Laboratory data

Cd (293 K) | experimental | density 8.64 g/cm³
Rb (body-centered cubic) | experimental | density 1.532 g/cm³
Ta (film, 9.65 nm layer in multilayer) | experimental | density 16.5 g/cm³
Mn (A13, 293 K) | experimental | density 7.2 g/cm³
SrCO3 (strontianite, printed as specific gravity) | experimental | density 3.7 g/cm³
PbF4 (tetragonal, 298 K) | experimental | density 6.7 g/cm³
Pb (initial density of shock-wave sample) | experimental | density 11.34 g/cm³
Yb (Fm-3m, fcc, 293 K) | experimental | density 6.96 g/cm³